Measured properties

| formula | volume thermal expansion coefficient [10⁻⁶/K], experimental |
|---|---|
| NaAlSi3O8 (albite, 293 to 673 K) | 22.4 |
| Cu (1000 K) | 65.2 |
| SrTiO3 | 25 |
| P2O5 (amorphous, mean over range, 78 to 195 K) | 140 |
| ZrMo2O8 (trigonal, 298 to 973 K) | 43.2 |
| Al (solid at the melting point) | 99 |
| Mg48Si34O85(OH)62 (antigorite, from P-V-T equation of state fit) | 29.27 |
| Au (298 K) | 42.8 |
| Fe3Al2(SiO4)3 (almandine, 293 to 673 K) | 21.1 |
| H2O (P63/mmc, ice Ih, 93 K) | 30 |
| Al (300 K) | 71.4 |
| Mg3Al2(SiO4)3 (Ia-3d, pyrope garnet, from polynomial fit to volume data, 25-800 °C, 273 K) | 22 |
| Mg2SiO4 (forsterite, 298 to 1273 K) | 28.2 |
| LiYF4 | 42 |
| NH4Cl (Pm-3m, B2, mean over range that includes the -30.6 C transition, 195 to 292 K) | 280 |
| Sr5(PO4)3Br (apatite, 298 to 1173 K) | 47.7 |
| Mg2SiO4 (olivine) | 41.4 |
| AlBr3 (mean over range, 195 to 291 K) | 400 |
| Be2SiO4 (phenakite, 298 to 963 K) | 16.8 |
| CuBr (F-43m, zincblende, 300 K) | 41.46 |
| Pd17Se15 (cubic, Rh17S15 type, sample described as Pd9Se8, 293 to 898 K) | 29.5 |
| SiO2 (amorphous, vitreous silica, 298 K) | 1.5 |
| Be3Al2(SiO3)6 (P6/mcc, beryl, 298 K) | 1.2 |
| CaY4(SiO4)3O (apatite, 298 to 1163 K) | 23.5 |